Experimental results

In the laboratory, AlP shows a pressure derivative of the bulk modulus of 4.6.
According to lab measurements, Al2O3 (R-3c, corundum type, ruby, 0.05 mol% Cr, 300 K) has a pressure derivative of the bulk modulus of 5.
In the laboratory, ZnS (F-43m, B3, 10 µm grains, Birch-Murnaghan fit, 0 to 9 GPa) shows a pressure derivative of the bulk modulus of 7.
In the laboratory, CaMgSi2O6 (diopside) shows a pressure derivative of the bulk modulus of 6.2.